formula	formation enthalpy (lab-measured) [kJ/mol]
Cs2MoO4 (rhombic, 298 K)	-1510
CoS (298 K)	-81
Bi2O3 (298 K)	-577
Cu6Sn5 (η', 298 K)	-77
SnCl2 (298 K)	-325
Ti2O3	-1520
LiIO3 (298 K)	-503
Cu3AsTe3 (298 K)	-91
HfO2 (monoclinic, 298 K)	-1110
PtS (cooperite, 298.15 K)	-82
LiH (cubic, 298 K)	-90